Measured properties

composition, source, activation energy of diffusion [kJ/mol]
"Fe0.94O (wüstite, from cation jump frequency, for Fe)", experimental, 140
"In0.44Pd0.56 (polycrystal, for Pd, 1039 to 1473 K)", experimental, 206
"Cd (for Pb, in the basal plane, 514 to 571 K)", experimental, 66
"Fe (Fm-3m, γ, for Cu, 1198 to 1323 K)", experimental, 273
"Co2SiO4 (Pnma, olivine, at unit SiO2 activity, for Si)", experimental, 352
"Mg1.84Fe0.16SiO4 (olivine, tracer, at fixed oxygen fugacity, for O, along c, 1473 to 1673 K)", experimental, 266
"Mo (Im-3m, bcc, for Mo)", experimental, 461
"Al2O3 (polycrystal, for Na, 1473 to 2023 K)", experimental, 209
Al (for Zr), experimental, 240
"Fe (γ, fcc, for Fe, 1444 to 1634 K)", experimental, 284
"Ag (volume self-diffusion, for Ag)", experimental, 184
"Ni (polycrystal, for Pu, 1298 to 1398 K)", experimental, 214